Values from experiment

composition	diffusion coefficient (experimental) [cm²/s]
MgO (polycrystal, undoped, LiF process, oxygen fugacity about 1e4 Pa, for Mg, 1623 K)	1.3e-12
CdTe (interdiffusion, chalcogen saturated, extrapolated to pure compound, for Se, 723 K)	1e-13
Ba2YCu3O6.9375 (chemical diffusion, oxidation step, averaged composition, for O, 698 K)	2.38e-06
SiO2 (amorphous, film, for Na, 373 K)	3e-15